Experimental results

## CePtSi2
Measured results
magnetic order: antiferromagnetic

## DyCr6Al6 (I4/mmm, ThMn12 type)
Measured results
magnetic order: antiferromagnetic

## FeWO4 (P2/c)
Measured results
magnetic order: antiferromagnetic

## CeS1.46 (I-43d, Th3P4 type)
Measured results
magnetic order: ferromagnetic

## AlDyNi (P-62m, polycrystal, Fe2P type)
Measured results
magnetic order: ferromagnetic

## U(Co0.75Ni0.25)2Ge2 (P4/nmm, CaBe2Ge2 type)
Measured results
magnetic order: antiferromagnetic

## Rh0.4Co1.6MnSn (Fm-3m, L2_1 Heusler)
Measured results
magnetic order: ferromagnetic

## CeFeAsO
Measured results
magnetic order: antiferromagnetic